Values from experiment

formula, source, size of the conduction band offset [eV]
"SiO2 (amorphous, film, PECVD SiO2, with Ga2O3, SiO2's edge is higher)", measured, 3.1
"HfO2 (film, 120 C ALD film on H-terminated diamond, with C)", measured, 2.7
"Zn0.85Mg0.15O (film, band edges aligned via CdS valence band, with ZnO, Zn0.85Mg0.15O's edge is higher)", measured, 0.3